Gd2Cl3
Gap: 0.85 eV

Ca2GdSbO6
Gap: 4.7 eV